{"formula": "La1.7Gd0.1Sr0.2CuO4 (onset, nominal oxygen content)", "source": "measured", "superconducting temperature [K]": 30}
{"formula": "HgBa2Ca2Cu3O8 (oxygen excess x)", "source": "measured", "superconducting temperature [K]": 133}
{"formula": "ErBa2Cu3O7 (film, electrodeposited on CaTiO3, oxygen content nominal)", "source": "measured", "superconducting temperature [K]": 80}
{"formula": "K2Ba6Si46 (Pm-3n, type I clathrate)", "source": "measured", "superconducting temperature [K]": 4}
{"formula": "RuSr1.5Ca0.5PbCu2O8 (Ru-1212 type, tetragonal, onset, nominal composition, calcined at 890 C in oxygen)", "source": "measured", "superconducting temperature [K]": 30}
{"formula": "In (film, thin film, value depends on deposition temperature)", "source": "measured", "superconducting temperature [K]": 3.7}
{"formula": "Bi2Sr2CaCu2O8 (orthorhombic Bi-2212, approximate)", "source": "measured", "superconducting temperature [K]": 85}
{"formula": "TlBa2Ca2Cu3O9 (Tl-1223, nominal formula)", "source": "measured", "superconducting temperature [K]": 114}
{"formula": "YBa2Cu3O7 (orthorhombic 123, approximate)", "source": "measured", "superconducting temperature [K]": 90}
{"formula": "Zr65Cu35 (amorphous, liquid-quenched metallic glass)", "source": "measured", "superconducting temperature [K]": 2}
{"formula": "InN", "source": "measured", "superconducting temperature [K]": 3.2}
{"formula": "PdTe (P63/mmc, NiAs type, depends on preparation and exact stoichiometry)", "source": "measured", "superconducting temperature [K]": 3.9}
{"formula": "W (α)", "source": "measured", "superconducting temperature [K]": 0.015}
{"formula": "Si2Th (α)", "source": "measured", "superconducting temperature [K]": 3.2}
{"formula": "BaBi3", "source": "measured", "superconducting temperature [K]": 5.6}
{"formula": "Nb0.4Mo0.6 (Im-3m, bcc)", "source": "measured", "superconducting temperature [K]": 0.05}
{"formula": "La1.84Na0.16CuO4 (x approximately 0.08 in (La1-xNax)2CuO4)", "source": "measured", "superconducting temperature [K]": 40}
{"formula": "TlV6S8 (P63, polycrystal, Nb3Te4 type, approximate, broad transition)", "source": "measured", "superconducting temperature [K]": 2.5}
{"formula": "Ti (film, ion-sputtered thin film containing noble gas, expanded lattice)", "source": "measured", "superconducting temperature [K]": 2.5}
{"formula": "YBa2Cu3O6.54 (onset)", "source": "measured", "superconducting temperature [K]": 52}
{"formula": "Li0.3Ti1.1S2 (hexagonal)", "source": "measured", "superconducting temperature [K]": 13}
{"formula": "Nb3Sn (highest measured value)", "source": "measured", "superconducting temperature [K]": 18}
{"formula": "YBa2Cu2.95Ni0.05O7 (ceramic, nominal composition, oxygen content 7-delta)", "source": "measured", "superconducting temperature [K]": 84}
{"formula": "YBa2Cu3O6.3 (approximate value)", "source": "measured", "superconducting temperature [K]": 30}